Experimental results

## Mo (Debye curve fitted at T near the Debye temperature, calorimetric)
Experimental results
Debye temperature: 379 K

## RbI (limit T to 0 K, calorimetric)
Experimental results
Debye temperature: 103 K

## Cu
Experimental results
Debye temperature: 338 K

## LiAlO2 (calorimetric)
Experimental results
Debye temperature: 676 K

## Ti (from low-temperature specific heat, high-purity sample, calorimetric)
Experimental results
Debye temperature: 420 K

## Ga2Te3 (polycrystal, zinc-blende, elastic)
Experimental results
Debye temperature: 245 K

## O (solid, effective value at T near half the Debye temperature, calorimetric)
Experimental results
Debye temperature: 90 K

## KCoF3 (Pm-3m, perovskite, Hill average of measured single-crystal constants, elastic, 298 K)
Experimental results
Debye temperature: 438.4 K

## Cr (zero-temperature value, extrapolated from 4 K, elastic)
Experimental results
Debye temperature: 589.57 K

## Ta (fitted where Cv is about half the Dulong-Petit value, calorimetric)
Experimental results
Debye temperature: 225 K

## Ba8Cu6Ge40 (diffraction)
Experimental results
Debye temperature: 258 K

## Ag2Te (α, monoclinic, 80 K)
Experimental results
Debye temperature: 150 K

## Fe (low-temperature limit, calorimetric, 1 to 20 K)
Experimental results
Debye temperature: 466 K

## Fe (Debye fit near T = 0.3 theta, calorimetric)
Experimental results
Debye temperature: 460 K

## RbI (Fm-3m, NaCl structure, elastic, 298 K)
Experimental results
Debye temperature: 108 K

## Tc (hexagonal close-packed)
Experimental results
Debye temperature: 454 K

## Ba8Ga16Sn30 (I-43m, type-VIII clathrate, p-type, calorimetric)
Experimental results
Debye temperature: 200 K

## Re (P63/mmc, hcp)
Experimental results
Debye temperature: 416.2 K

## Al (calorimetric)
Experimental results
Debye temperature: 433 K

## Na (high-temperature harmonic value, from entropy corrected to fixed volume, calorimetric)
Experimental results
Debye temperature: 167 K

## HgSe (cubic, measured at about half the Debye temperature)
Experimental results
Debye temperature: 240 K

## Co (for T near half the Debye temperature, calorimetric)
Experimental results
Debye temperature: 440 K

## GaSb (F-43m, sphalerite, 298 K)
Experimental results
Debye temperature: 267 K

## NbNi2Ga (Fm-3m, Heusler)
Experimental results
Debye temperature: 240 K

## Nb0.139Mo0.323Ru0.347Rh0.091Pd0.100 (hcp)
Experimental results
Debye temperature: 328 K

## Sn (white, tetragonal, mean characteristic temperature)
Experimental results
Debye temperature: 180 K

## CaO (Fm-3m, lime, elastic)
Experimental results
Debye temperature: 654 K

## Cr2GeC (211 MAX phase, calorimetric)
Experimental results
Debye temperature: 673 K

## LaSi2 (I41/amd, polycrystal, ThSi2 type, Bloch-Grüneisen fit, 1.2-300 K, resistivity)
Experimental results
Debye temperature: 425 K

## Pt (low temperature, calorimetric)
Experimental results
Debye temperature: 233 K

## Ne (solid, low-temperature limit, near 0 K, calorimetric)
Experimental results
Debye temperature: 75 K

## ZnP2 (α)
Experimental results
Debye temperature: 465 K